Experimental results

When Ga0.26In0.74As0.58P0.42 (for Ga-As) is measured, the bond length is 2.47 Å.

Researchers measured FeWO4 (P2/c, ferberite, shortest of three distances, for W-O) and found that its bond length is 1.776 Å.

When InSb (deduced from lattice constant, for In-Sb) is measured, the bond length is 2.805 Å.

When ZnTe (F-43m, sphalerite, for Zn-Te) is measured, the bond length is 2.62 Å.

When NbS3 (P-1, triclinic, S2 pair, for S-S) is measured, the bond length is 2.05 Å.

Researchers measured Te2O3(HPO4) (Pca21, shortest equatorial bond, for Te-O) and found that its bond length is 1.85 Å.

Researchers measured Gd(IO3)3 (average over iodate groups, for I-O) and found that its bond length is 1.8 Å.

Researchers measured Ni2SiO4 (Pnma, olivine, mean Si-O distance, for Si-O, 297 K) and found that its bond length is 1.64 Å.

When Zn (hcp, for Zn-Zn) is measured, the bond length is 2.665 Å.

Researchers measured CuS (average first-shell distance, for Cu-S) and found that its bond length is 2.24 Å.

Researchers measured Zn2Mo3O8 (Mo1-O3 bond, for Mo-O) and found that its bond length is 2.128 Å.

Researchers measured Ag6Mo10O33 (P-1, shortest of the Ag-O distances, for Ag-O) and found that its bond length is 2.27 Å.

When TiO2 (Pbca, brookite, Ti-O(IIa) bond, longest, for Ti-O, 898 K) is measured, the bond length is 2.05 Å.

When Ag2Te (antifluorite, for Ag-Te) is measured, the bond length is 2.846 Å.

When Cu3N (Pm-3m, cubic anti-ReO3 type, for Cu-N) is measured, the bond length is 1.9 Å.

Researchers measured BaTi0.94Zr0.06O3 (for Ti-O) and found that its bond length is 2.01 Å.

When In(OH)F2 (C2, shorter of two In-F distances, for In-F) is measured, the bond length is 2.06 Å.

When PbFCl (P4/nmm, matlockite, for Pb-F) is measured, the bond length is 2.511 Å.

Researchers measured (NH4)3UO2F5 (Cm, monoclinic, for U-O) and found that its bond length is 1.9 Å.

Researchers measured K2Zr(PO4)2 (P-3, for Zr-O) and found that its bond length is 2.07 Å.

When (Na2O)1.29(Al2O3)11 (P63/mmc, beta alumina, mean, tetrahedral Al(3) spacer site, for Al-O) is measured, the bond length is 1.75 Å.

When PtO2 (rutile type, the four equal bonds of the octahedron, for Pt-O) is measured, the bond length is 2.003 Å.

Researchers measured SmBa2Cu3O7 (Pmmm, orthorhombic, Ba-O(1) bond, for Ba-O) and found that its bond length is 2.771 Å.

When Co(OH)2 (CdX2 type (layered), for Co-O) is measured, the bond length is 2.1 Å.